Measured properties

As measured, Cu0.706Zn0.294 (brass, nominal 70Cu-30Zn by weight, 173 K) is found to have a thermal conductivity of 90 W/(m K). As measured, Al2O3 (ceramic, 99.9% alumina) is found to have a thermal conductivity of 39 W/(m K).